[experimental] BiOCl (P4/nmm, at 589 nm, tetragonal, E0_1 type): refractive index = 2.15
[experimental] K3Cu3FeO2(SO4)4 (at 589 nm, klyuchevskite, greatest principal value): refractive index = 1.68
[experimental] NaBePO4 (P21/c, at 589 nm, beryllonite, middle principal value): refractive index = 1.5579
[experimental] LiNbO3 (at 650 nm, along c, 298 K): refractive index = 2.1964
[experimental] Ca5(SiO4)2(SO4) (Pnma, at 589 nm, silicocarnotite type, least principal value): refractive index = 1.632
[experimental] ZnO (approximate): refractive index = 2.01
[experimental] KNbO3 (at 1064.2 nm, orthorhombic, along c, 298 K): refractive index = 2.1196
[experimental] KHCO3 (P21/c, at 486.1 nm, kalicinite, least principal value): refractive index = 1.383